Values from experiment

compound, source, bond length [Å]
"UO2SO4 (β, short bond in uranyl group, for U-O)", measured, 1.77